N2 (Pa-3, α, 10 K) by measurement -> elastic constant C12 2 GPa
InAs0.91Sb0.09 (F-43m, zincblende, undoped 2.7 um epitaxial layer, 298 K) by measurement -> elastic constant C12 40.4 GPa
NaBrO3 by measurement -> elastic constant C12 17.6 GPa
SiO2 (α-cristobalite, 298 K) by measurement -> elastic constant C12 3.8 GPa
Mo (73 K) by measurement -> elastic constant C12 156.2 GPa
Fe (α) by measurement -> elastic constant C12 134.7 GPa
MgAl2O4 (spinel) by measurement -> elastic constant C12 153.7 GPa
Mg (hcp) by measurement -> elastic constant C12 25.7 GPa
PbTe (cubic, 300 K) by measurement -> elastic constant C12 7.7 GPa
Th (Fm-3m, α, fcc, adiabatic, 300 K) by measurement -> elastic constant C12 48.9 GPa
CdTe (F-43m, zincblende, 77 K) by measurement -> elastic constant C12 39.3 GPa
NaBr (Fm-3m, NaCl structure, adiabatic, 298 K) by measurement -> elastic constant C12 10.9 GPa
Be (hexagonal) by measurement -> elastic constant C12 27.7 GPa
KBr (fcc, adiabatic, 300 K) by measurement -> elastic constant C12 5.2 GPa
InAs (cubic, 298 K) by measurement -> elastic constant C12 45.3 GPa
Ta (Im-3m, bcc) by measurement -> elastic constant C12 160 GPa
BaO (Fm-3m, rocksalt) by measurement -> elastic constant C12 44 GPa
BaF2 (cubic, 298 K) by measurement -> elastic constant C12 41 GPa
SiO2 (β-quartz, 853 K) by measurement -> elastic constant C12 16.7 GPa
CsBr (220 K) by measurement -> elastic constant C12 8.66 GPa
Ni (fcc) by measurement -> elastic constant C12 152 GPa